By experiment, one obtains for Al63.5Cu24.5Fe12 (icosahedral quasicrystal, elastic) a Debye temperature of 514 K.